Measured properties

[measured] Ca2FeB2Si2O10 (P21/c, homilite, X-ray density): density = 3.451 g/cm³
[measured] GdAl3: density = 4.979 g/cm³
[measured] Zr2Si (I4/mcm, Al2Cu type): density = 6.04 g/cm³
[measured] Na (printed as specific gravity): density = 0.971 g/cm³
[measured] Cd0.74Zn1.76Fe(P2O7)2 (C2221, X-ray density, 296 K): density = 4.018 g/cm³
[measured] BaSO4 (Pnma, barite, 299 K): density = 4.48 g/cm³
[measured] Na2Al2Si3O10(H2O)2 (Fdd2, natrolite, 298 K): density = 2.245 g/cm³
[measured] Mn (given as specific gravity): density = 7.3 g/cm³
[measured] La2Si2O7 (P21/c, powder, type G (pseudo-orthorhombic, P21/n)): density = 4.71 g/cm³
[measured] Tb3Fe5O12 (Ia-3d, garnet, theoretical density from lattice constant): density = 6.533 g/cm³
[measured] K (120 K): density = 0.891 g/cm³
[measured] Pb (cubic, 296 K): density = 11.34 g/cm³
[measured] MgSiO3 (monoclinic): density = 3.19 g/cm³
[measured] Mg(PO2Cl2)2(POCl3)2 (P-1, X-ray density): density = 2.04 g/cm³
[measured] LiCl (Fm-3m, rock salt, X-ray density, 295 K): density = 2.068 g/cm³
[measured] WSi2 (tetragonal, theoretical density): density = 9.87 g/cm³